composition, source, refractive index
"(UO3)4(H2O)5 (at 589 nm, least principal value)", experimental, 1.79